Experiment gives PrB6 (for Pr, 80 to 300 K) an effective paramagnetic moment of 3.6 μB.
Experiment gives GdB6 (for Gd) an effective paramagnetic moment of 8 μB.
Experiments find that Mn3O(SeO3)3 (C2/m, powder, average over Mn2+ and Mn3+, fit over 80-300 K, for Mn) has an effective paramagnetic moment of 5.4 μB.
Experiments find that Tb(Ni0.6Co0.4)2B2C (for Tb) has an effective paramagnetic moment of 9.3 μB.